Values from experiment

composition & method & formation enthalpy [kJ/mol] \\
\hline
CaSO4(H2O)0.5 (β, 298 K) & experiment & -1574.6 \\
Al2(SeO4)3 (crystallinity not checked, 298.15 K) & experiment & -2561.7 \\
MnTe2 (cubic, 298 K) & experiment & -123.4 \\
TiO (α, 298 K) & experiment & -519 \\
Ca3(PO4)2 (β, 298 K) & experiment & -4136 \\
Ag3Hg4 & experiment & -1.3 \\
Mg3Al2Si3O12 (Ia-3d, pyrope, assessed for consistency with phase equilibria, 298 K) & experiment & -6286.5 \\
TbCl3(H2O)6 (monoclinic) & experiment & -2871 \\
Co(NO3)2(H2O)2 (298 K) & experiment & -1021.7 \\
GdC2 (298 K) & experiment & -88 \\
CdSO4 (298 K) & experiment & -927.2 \\
NiCO3 (298 K) & experiment & -680 \\
CdO & experiment & -255.8 \\
NbC0.739 (298 K) & experiment & -120.2 \\
Yb2(SeO3)3 (from equilibria at 825 to 1050 K, 298 K) & experiment & -2779 \\
CaCO3 (aragonite, 298.15 K) & experiment & -1207.8 \\